{"formula": "Na (local Arrhenius slope at low temperature, for Na)", "source": "experimental", "activation energy of diffusion [eV]": 0.37}
{"formula": "Si (interstitial-limited, for Au, 973 to 1573 K)", "source": "experimental", "activation energy of diffusion [eV]": 0.39}
{"formula": "Y (hcp, dilute limit, for H)", "source": "experimental", "activation energy of diffusion [eV]": 0.6}
{"formula": "Ge (intrinsic, for Ge, 1023 to 1143 K)", "source": "experimental", "activation energy of diffusion [eV]": 3}
{"formula": "Nb (Im-3m, bcc, alpha phase, H/Nb = 0.01, for H, 250 to 550 K)", "source": "experimental", "activation energy of diffusion [eV]": 0.11}
{"formula": "Al (for Al)", "source": "experimental", "activation energy of diffusion [eV]": 1.5}
{"formula": "ZnO (wurtzite, for D)", "source": "experimental", "activation energy of diffusion [eV]": 0.17}
{"formula": "Si (neutral-vacancy term, intrinsic, for Sb)", "source": "experimental", "activation energy of diffusion [eV]": 3.65}
{"formula": "Ge (effective, interstitial-controlled dissociative mode, intrinsic, for Cu)", "source": "experimental", "activation energy of diffusion [eV]": 0.084}
{"formula": "NiAl2O4 (for Fe)", "source": "experimental", "activation energy of diffusion [eV]": 3.5}
{"formula": "SiO2 (amorphous, film, for O2)", "source": "experimental", "activation energy of diffusion [eV]": 1.16}
{"formula": "InP (F-43m, zincblende, for P)", "source": "experimental", "activation energy of diffusion [eV]": 5.65}
{"formula": "SiO2 (amorphous, film, first of two listed data sets, for Au)", "source": "experimental", "activation energy of diffusion [eV]": 0.8}
{"formula": "Si0.79Ge0.21 (for Sn)", "source": "experimental", "activation energy of diffusion [eV]": 4.61}
{"formula": "CdS (for Cu, 773 to 973 K)", "source": "experimental", "activation energy of diffusion [eV]": 0.58}
{"formula": "Ni (heavily deuterium-charged, elastic interactions raise value, for D)", "source": "experimental", "activation energy of diffusion [eV]": 0.42}
{"formula": "Si (neutral-defect term of the doping-dependent diffusivity, for Sb)", "source": "experimental", "activation energy of diffusion [eV]": 3.65}
{"formula": "Al0.3Ga0.7As (film, Si-pulse-doped layers, rapid lamp and furnace annealing, for Si)", "source": "experimental", "activation energy of diffusion [eV]": 1.4}
{"formula": "Fe (Fm-3m, γ (fcc), for N)", "source": "experimental", "activation energy of diffusion [eV]": 1.7412}
{"formula": "Si (for Al)", "source": "experimental", "activation energy of diffusion [eV]": 3.26}
{"formula": "AgCl (undoped crystal, Arrhenius region, for Cu, 443 to 673 K)", "source": "experimental", "activation energy of diffusion [eV]": 0.399}
{"formula": "CsBr (for Br, 688 to 803 K)", "source": "experimental", "activation energy of diffusion [eV]": 1.42}
{"formula": "Si (indirect, inferred from nickel diffusion assuming vacancy mechanism, for Si)", "source": "experimental", "activation energy of diffusion [eV]": 4.5}
{"formula": "Si (neutral-vacancy term, intrinsic, for P)", "source": "experimental", "activation energy of diffusion [eV]": 3.66}
{"formula": "Si (interstitial solute, for H)", "source": "experimental", "activation energy of diffusion [eV]": 0.48}
{"formula": "Cu (for Cu)", "source": "experimental", "activation energy of diffusion [eV]": 2.2}
{"formula": "AgCl (for Sr, 528 to 671 K)", "source": "experimental", "activation energy of diffusion [eV]": 0.98}
{"formula": "Fe (α, for C)", "source": "experimental", "activation energy of diffusion [eV]": 0.86}
{"formula": "Ge (interstitial oxygen, for O, 553 to 1043 K)", "source": "experimental", "activation energy of diffusion [eV]": 2.076}
{"formula": "Ge (approximate, trap-assisted two-stream diffusion, for Fe)", "source": "experimental", "activation energy of diffusion [eV]": 1}
{"formula": "Ge (for Ga, 973 to 1173 K)", "source": "experimental", "activation energy of diffusion [eV]": 3.04}
{"formula": "Cu (for Zn)", "source": "experimental", "activation energy of diffusion [eV]": 1.9037}